Measured properties

(Ti0.5Nb0.5)2AlC by measurement -> linear thermal expansion coefficient 8.9 10⁻⁶/K
Al2TiO5 (along a) by measurement -> linear thermal expansion coefficient 11 10⁻⁶/K
KH2PO4 (tetragonal, along c) by measurement -> linear thermal expansion coefficient 39 10⁻⁶/K
Tm (along c, 600 K) by measurement -> linear thermal expansion coefficient 20 10⁻⁶/K
Sb2O3 (senarmontite, 298 K) by measurement -> linear thermal expansion coefficient 20 10⁻⁶/K
Mo2C (β, L'3) by measurement -> linear thermal expansion coefficient 7.8 10⁻⁶/K
MnSe (Fm-3m, α, NaCl type, 367 to 723 K) by measurement -> linear thermal expansion coefficient 24 10⁻⁶/K
BeO (ceramic, 99.5% sintered) by measurement -> linear thermal expansion coefficient 6.4 10⁻⁶/K
GaAs (lightly doped, 300 K) by measurement -> linear thermal expansion coefficient 5.9 10⁻⁶/K
TaN by measurement -> linear thermal expansion coefficient 5 10⁻⁶/K
TbB6 (mean from 293 K to the range 773-1073 K) by measurement -> linear thermal expansion coefficient 7.8 10⁻⁶/K
Mg2Sn (100 K) by measurement -> linear thermal expansion coefficient 12 10⁻⁶/K